composition, source, ferroelectric Curie temperature [°C]
"Bi0.47Na0.47Ba0.06TiO3 (ceramic, 001-textured 91%, BaTiO3 template)", measured, 280
K0.35Na0.65Ba2Nb5O15, measured, 519
PbZr0.52Ti0.48O3 (ceramic), measured, 390
PbZr0.65Ti0.35O3 (ceramic), measured, 365